Experimental results

compound & method & Young's modulus [GPa] \\
\hline
TiB2 (P6/mmm, C32) & experiment & 550 \\
C (graphite, whisker, along its axis) & experiment & 675.7 \\
Au (in-plane value for (111)-oriented crystal) & experiment & 81.6 \\
Al2O3 (ceramic, 99.7% Al2O3 ceramic) & experiment & 380 \\
MgO (whisker, along whisker axis, 298 K) & experiment & 310 \\
Al2O3 (ceramic, 99.1% pure, cold pressed and sintered) & experiment & 440 \\
HfC (Fm-3m, NaCl type, sample density 11.94 g/cm3, not fully dense, 298 K) & experiment & 424.4 \\
ZnO (ceramic, 1.8% porosity, 298 K) & experiment & 116 \\
Co0.5049Al0.4930 (Pm-3m, polycrystal, B2, 783 K) & experiment & 261 \\
Fe (α, along [111], 293 K) & experiment & 260 \\
BaTiO3 (ceramic, high purity ceramic, density 5.9 g/cm3) & experiment & 125 \\
Cr (whisker, along its length) & experiment & 241 \\